In the laboratory, Ag2S (argentite, II, cubic, X-ray density, 462 K) shows a density of 7.125 g/cm³.